Values from experiment

According to lab measurements, Cu (80 K) has an elastic constant C11 of 175.4 GPa.
According to lab measurements, MgO (periclase, 298 K) has an elastic constant C11 of 289.2 GPa.